Experimental results

Ca (beta, cubic) by measurement -> melting point 1120 K
Te3Nb2O11 by measurement -> melting point 1080 K